Reported measurements

- Zn (P63/mmc, hcp, 300 K): linear thermal expansion coefficient (measured) 29.7 10⁻⁶/K
- Pu (C2/m, polycrystal, β, mean over phase range): linear thermal expansion coefficient (measured) 30.3 10⁻⁶/K
- MoSi2 (ceramic, mean up to the upper temperature): linear thermal expansion coefficient (measured) 8.5 10⁻⁶/K
- Pb0.357In0.643 (50 wt% In alloy, 300 K): linear thermal expansion coefficient (measured) 27 10⁻⁶/K